Reported measurements

| composition | refractive index, measured |
|---|---|
| Ca4(Si6O15)(OH)2(H2O)3 (at 589 nm, gyrolite) | 1.549 |